Laboratory data

Experiment gives CdS (film, hexagonal, direct, 550 nm thick on FTO, transmission, 298 K) an optical gap of 2.41 eV. Experiments find that LiIO3 (approximate one-photon absorption edge) has an optical gap of 4.0 eV. Experiment gives La1.2Y0.8O3 (film, hexagonal, optical absorption) an optical gap of 5.7 eV. Experiment gives Ga2O3 (film, ε, optical absorption) an optical gap of 4.9 eV. Experiments find that CdS (film, chemical bath film, not heat treated, In overlayer, optical absorption derivative) has an optical gap of 2.64 eV. Experiment gives CeO2 (powder, direct-transition Tauc plot, diffuse reflectance Tauc plot) an optical gap of 2.95 eV. Experiments find that TiO2 (amorphous, film, LPCVD, deposited at 200 C, optical absorption edge) has an optical gap of 3.44 eV. Experiments find that CuInS2 (film, evaporated, annealed in sulfur vapour at 200 C) has an optical gap of 1.5 eV. Experiments find that Si (amorphous, film, a-Si:H, hydrogenated, 5-6 at.% H, annealed state) has an optical gap of 1.76 eV. Experiment gives CdS (film, hexagonal, annealed 1 h in air at 200 C, transmittance derivative maximum) an optical gap of 2.59 eV. Experiments find that Bi2O3 (P21/c, film, α, UV-Vis absorption) has an optical gap of 2.78 eV. Experiment gives LaFe0.5Mo0.5O3 (Pnma, ceramic, orthorhombic perovskite, Pbnm, direct allowed transition, diffuse reflectance, 298 K) an optical gap of 2.03 eV. Experiment gives Cu3BiS3 (film, direct allowed, chemically deposited, annealed at 573 K, Tauc plot) an optical gap of 1.72 eV. Experiments find that C60 (solid C60 (fullerite)) has an optical gap of 1.8 eV. Experiments find that CdS has an optical gap of 2.3 eV. Experiment gives CuInS2 (I-42d, film, chalcopyrite, direct, nanocrystalline, 9.4 nm crystallites, UV-vis Tauc plot) an optical gap of 1.47 eV. Experiments find that As2Te3 (amorphous, Tauc extrapolation, optical absorption, 298 K) has an optical gap of 0.83 eV. Experiment gives As40Se60Ge5 (amorphous, photon energy where absorption coefficient is about 8 cm-1, optical transmission, 298 K) an optical gap of 1.55 eV. Experiments find that MnPSe3 (rhombohedral) has an optical gap of 2.5 eV. Experiment gives InAs (absorption edge, direct, 298 K) an optical gap of 0.33 eV. Experiments find that RbCl (approximate one-photon absorption edge) has an optical gap of 7.3 eV. Experiments find that SnO2 (film, F-doped, spray pyrolysis at 300 °C, 15 min deposition, optical transmittance) has an optical gap of 3.23 eV. Experiment gives ZnO (powder, assigned to this phase in a multiphase sol-gel powder, DR UV-vis) an optical gap of 3.23 eV. Experiment gives ScN (film, n-type, heavily doped, approximate, Burstein shift not corrected, optical absorption edge, 300 K) an optical gap of 2.1 eV.